Measured properties

Q: What superconducting temperature has been measured for Bi1.16NbSe3.03 (ZFC-FC merging at 5 Oe, EDX composition)?
A: 3 K.

Task: give the experimental result for Pd2HfIn (polycrystal, Heusler, resistive midpoint).
Answer: superconducting temperature 2.4 K

Task: give the experimental result for Be22W (Fd-3m, Be22Re type).
Answer: superconducting temperature 4.12 K

Task: give the experimental result for V.
Answer: superconducting temperature 5.414 K